Measured properties

Measurements on SiO2 (Fd-3m, high cristobalite, high-temperature form) yield a unit cell of a = 7.12 Å.